Experimental results

formula, source, linear thermal expansion coefficient [10⁻⁶/K]
"HfV2O7 (cubic, above approximately 370 K)", measured, -7.2
Al2TiO5 (273 to 1273 K), measured, 2.5
"Ti (P63/mmc, polycrystal, hcp, 298 K)", measured, 8.6
"S (rhombic, 200 K)", measured, 57
"Si3N4 (α, 293 K)", measured, 1.92
"Os (hexagonal, along a, 200 K)", measured, 4.64
"Cu2O (Pn-3m, cuprite, 313 K)", measured, 0.93
"Ag2Al (powder, along a, 298 K)", measured, 24
Ni2Si, measured, 12
"U (β, mean over β stability range, along a)", measured, 22.8
B2O3 (amorphous), measured, 13.515
WSi2 (tetragonal), measured, 7.9